Q: What melting point has been measured for Ag (in air, lowered by absorbed oxygen)?
A: 953.6 °C.

Q: What melting point has been measured for KClO4 (slow decomposition from 561 C)?
A: 590 °C.

Q: What melting point has been measured for Co4Al13 (incongruent)?
A: 1093 °C.

Q: What melting point has been measured for Ni?
A: 1459 °C.

Task: give the experimental result for F2O (solid).
Answer: melting point -223.8 °C

Task: give the experimental result for K2Cr2O7.
Answer: melting point 395 °C

Q: What melting point has been measured for Co(ClO4)2(H2O)5?
A: 143 °C.

Task: give the experimental result for P4O6.
Answer: melting point 22 °C

Q: What melting point has been measured for Np?
A: 639 °C.

Q: What melting point has been measured for HfCl4 (above the sublimation point, so under pressure)?
A: 432 °C.

Q: What melting point has been measured for MnSi (cubic)?
A: 1275 °C.

Task: give the experimental result for RbMnBr3 (P63/mmc, CsNiCl3 type).
Answer: melting point 452 °C

Q: What melting point has been measured for PoCl4 (in Cl2)?
A: 300 °C.

Q: What melting point has been measured for SeOF6 (hypofluorite F5SeOF)?
A: -54 °C.

Task: give the experimental result for Sm3In5S12 (incongruent).
Answer: melting point 1025 °C

Task: give the experimental result for HF (solid).
Answer: melting point -83.6 °C

Q: What melting point has been measured for La2Ge2Se7 (incongruent (peritectic))?
A: 925 °C.

Task: give the experimental result for P (cubic P4).
Answer: melting point 44 °C

Q: What melting point has been measured for Os (hexagonal)?
A: 3033 °C.

Q: What melting point has been measured for KAlSi3O8 (potassium feldspar, incongruent, to leucite and melt)?
A: 1150 °C.

Q: What melting point has been measured for Pd0.885Ru0.115 (solidus temperature)?
A: 1649 °C.

Task: give the experimental result for Yb2SnSe5 (tetragonal, congruent).
Answer: melting point 1240 °C

Q: What melting point has been measured for H3PO3?
A: 73.6 °C.

Q: What melting point has been measured for AlN (P63mc, film, wurtzite)?
A: 2800 °C.